[experimental] Pu (given as specific gravity): density = 19.84 g/cm³
[experimental] Pb2P2Te6: density = 6.73 g/cm³